In the laboratory, SiO2 (liquid metal, in high vacuum, with Au, 1373 K) shows a work of adhesion of 0.25 J/m².
In the laboratory, Al2O3 (ceramic, liquid Si, helium atmosphere, with Si, 1723 K) shows a work of adhesion of 0.58 J/m².